TlBr0.42I0.58 (KRS-5, nominal composition, 298 K) | experimental | linear thermal expansion coefficient 58 10⁻⁶/K
CaCO3 (aragonite, along c, 273 to 373 K) | experimental | linear thermal expansion coefficient 33 10⁻⁶/K
HfC (293 to 3173 K) | experimental | linear thermal expansion coefficient 8 10⁻⁶/K
LaAlO3 (perovskite, 298 to 1273 K) | experimental | linear thermal expansion coefficient 10.8 10⁻⁶/K
Y2.7Yb0.3Al5O12 (garnet, 10 at% Yb-doped) | experimental | linear thermal expansion coefficient 8.18 10⁻⁶/K
GaP (600 K) | experimental | linear thermal expansion coefficient 5.5 10⁻⁶/K
SiC (ceramic, self-bonded, not fully dense) | experimental | linear thermal expansion coefficient 3.78 10⁻⁶/K
Al6Si2O13 (ceramic, mullite, average of a, b and c axes, 1573 to 1873 K) | experimental | linear thermal expansion coefficient 7.2 10⁻⁶/K
La0.6Sr0.4CoO3 (perovskite, temperature range not clearly stated) | experimental | linear thermal expansion coefficient 20.5 10⁻⁶/K
Pb (polycrystal, rolled, average value) | experimental | linear thermal expansion coefficient 29.5 10⁻⁶/K
ZrN (approximate) | experimental | linear thermal expansion coefficient 7.5 10⁻⁶/K
MgCr2O4 (Fd-3m, spinel) | experimental | linear thermal expansion coefficient 9 10⁻⁶/K
Ni (293 to 1273 K) | experimental | linear thermal expansion coefficient 17.6 10⁻⁶/K
TiO2 (in the basal plane, 300 to 673 K) | experimental | linear thermal expansion coefficient 8 10⁻⁶/K
Ir (273 K) | experimental | linear thermal expansion coefficient 6.36 10⁻⁶/K
B4C (rhombohedral, 298 to 773 K) | experimental | linear thermal expansion coefficient 4.78 10⁻⁶/K
MgO (ceramic, 100 K) | experimental | linear thermal expansion coefficient 2.2 10⁻⁶/K
GaAs (film, normal to film, strained by Si(001) substrate, along [001], 293 to 723 K) | experimental | linear thermal expansion coefficient 8.91 10⁻⁶/K
Zr0.92Y0.16O2.08 (8YSZ, taken as 8 mol% Y2O3) | experimental | linear thermal expansion coefficient 10.5 10⁻⁶/K
Al2O3 (R-3c, polycrystal, alpha, 99.5% pure fiber, 98% dense) | experimental | linear thermal expansion coefficient 6.8 10⁻⁶/K
(ZrO2)0.92(Sc2O3)0.08 (ceramic, 300 to 1273 K) | experimental | linear thermal expansion coefficient 10.4 10⁻⁶/K
Cu (Fm-3m, fcc, 500 K) | experimental | linear thermal expansion coefficient 18.3 10⁻⁶/K
NH4NO3 (III, along c, 323 K) | experimental | linear thermal expansion coefficient 50 10⁻⁶/K
Cu2GeSe3 (tetragonal, 300 K) | experimental | linear thermal expansion coefficient 8.4 10⁻⁶/K
Al2O3 (sapphire, in the basal plane) | experimental | linear thermal expansion coefficient 7.5 10⁻⁶/K
C (pyrolytic graphite, along c, 298 K) | experimental | linear thermal expansion coefficient 32 10⁻⁶/K
Co (373 to 473 K) | experimental | linear thermal expansion coefficient 13.57 10⁻⁶/K
Be (800 K) | experimental | linear thermal expansion coefficient 18.9 10⁻⁶/K
SiC (ceramic, dense ceramic) | experimental | linear thermal expansion coefficient 4.6 10⁻⁶/K
B4C (ceramic, hot pressed, 298 K) | experimental | linear thermal expansion coefficient 5.6 10⁻⁶/K
BeO (300 to 373 K) | experimental | linear thermal expansion coefficient 5.42 10⁻⁶/K
LiAlSiO4 (hexagonal β-eucryptite, along a) | experimental | linear thermal expansion coefficient 8.21 10⁻⁶/K